Experimental results

SiO2 (amorphous, film, at 632.8 nm, approximate, laser CVD film, N <4 at.%, C <2 at.%) was studied experimentally, and its refractive index equals 1.46.

(NH4)2Zn(SO4)2(H2O)6 (at 589 nm, least principal value) was studied experimentally, and its refractive index equals 1.4888.

As measured, CaF2 (Fm-3m, at 650 nm, fluorite) is found to have a refractive index of 1.4324.

As measured, Bi (at 398.2 nm, bulk metal) is found to have a refractive index of 1.26.

(NH4)2Mg(SO4)2(H2O)6 (at 589 nm, boussingaulite, greatest principal value) was studied experimentally, and its refractive index equals 1.479.

As measured, MgAl2O4 (at 404.66 nm, spinel) is found to have a refractive index of 1.7357.

As measured, Pd (film, at 292 nm) is found to have a refractive index of 1.179.

As measured, Al2SiO4F2 (at 589 nm, topaz, greatest principal value) is found to have a refractive index of 1.64.